Reported measurements

MnFe2O4 (spinel, 300 K) was studied experimentally, and its magnetic anisotropy constant equals -0.0028 MJ/m³.

CoFe2O4 (spinel, 363 K) was studied experimentally, and its magnetic anisotropy constant equals 0.09 MJ/m³.

As measured, Ni (Fm-3m, fcc, cubic K1, 298 K) is found to have a magnetic anisotropy constant of -0.0057 MJ/m³.

Co (P63/mmc, hcp, 4.2 K) was studied experimentally, and its magnetic anisotropy constant equals 0.7719 MJ/m³.

Co0.499Ni0.501 (K1; composition converted from mass %, 293 K) was studied experimentally, and its magnetic anisotropy constant equals -0.0108 MJ/m³.

Y3Fe5O12 (Ia-3d, garnet, K1, from anisotropy field -45 Oe and M 140 G) was studied experimentally, and its magnetic anisotropy constant equals -0.00063 MJ/m³.

Fe2.9Ti0.1O4 (Fd-3m, inverse spinel, peak value, composition approximate) was studied experimentally, and its magnetic anisotropy constant equals -0.025 MJ/m³.

As measured, CrO2 (P42/mnm, rutile, uniaxial K1, c easy axis, along c) is found to have a magnetic anisotropy constant of 0.025 MJ/m³.

Cu2MnAl (300 K) was studied experimentally, and its magnetic anisotropy constant equals -0.00047 MJ/m³.

Y2.9La0.1Fe3.8Ga1.2O12 (film, uniaxial Ku of film, not cubic K1, epitaxial on (111) Gd3Ga5O12) was studied experimentally, and its magnetic anisotropy constant equals 0.00026 MJ/m³.

Y2Fe14B (293 K) was studied experimentally, and its magnetic anisotropy constant equals 1.06 MJ/m³.

Fe3O4 (spinel, K1, 298 K) was studied experimentally, and its magnetic anisotropy constant equals -0.012 MJ/m³.

Fe3O4 (123 K) was studied experimentally, and its magnetic anisotropy constant equals 0.002 MJ/m³.

As measured, CuFe2O4 (spinel, K1, 77 K) is found to have a magnetic anisotropy constant of -0.02 MJ/m³.

Fe0.1Co0.1Ni0.8 (K1, 293 K) was studied experimentally, and its magnetic anisotropy constant equals -0.0002 MJ/m³.

As measured, Co0.199Ni0.801 (K1, 298 K) is found to have a magnetic anisotropy constant of -0.0004 MJ/m³.